In the laboratory, SrTiO3 (film, in situ crystallized ALD film, from EOT versus thickness) shows a static permittivity of 146.
According to lab measurements, SiC (F-43m, 3C, 300 K) has a static permittivity of 9.52.
According to lab measurements, Ce2O3 (film, evaporated, high dielectric loss) has a static permittivity of 12.
In the laboratory, NH4H2PO4 (constant strain, along a) shows a static permittivity of 56.
According to lab measurements, SiO2 (amorphous, at 0.3-10 GHz, 298 K) has a static permittivity of 3.78.
In the laboratory, Ba4.5Sm9Ti18O54 (ceramic, microwave frequency, hot-pressed) shows a static permittivity of 91.
In the laboratory, CsBr shows a static permittivity of 6.6.
In the laboratory, BaTiO3 (tetragonal, clamped, along c) shows a static permittivity of 109.
According to lab measurements, Ca(Y0.5Nb0.5)O3 (Pnma, ceramic, orthorhombic Pbnm, microwave frequency) has a static permittivity of 31.
In the laboratory, Ta2O5 shows a static permittivity of 25.
According to lab measurements, Be3Al2Si6O18 (beryl, along c) has a static permittivity of 5.5.
In the laboratory, Ca2B6O11(H2O)5 (at 1 kHz, along x1, 293 K) shows a static permittivity of 20.
According to lab measurements, LiTaO3 (trigonal, along c) has a static permittivity of 44.
In the laboratory, SiO2 (amorphous, fused silica, 50 Hz to 100 MHz, 293 to 423 K) shows a static permittivity of 3.8.
According to lab measurements, Ba(Zn0.5W0.5)O3 (ceramic, at microwave frequency) has a static permittivity of 29.
In the laboratory, Ba3.75La9.5Ti18O54 (ceramic, at 3 GHz) shows a static permittivity of 109.2.